Measured properties

| formula | formation enthalpy [kJ/mol], experimental |
|---|---|
| NaAl2(AlSi3O10)(OH)2 (paragonite, 298.15 K) | -5930 |
| MgO (periclase, coarse-crystalline, 298 K) | -602 |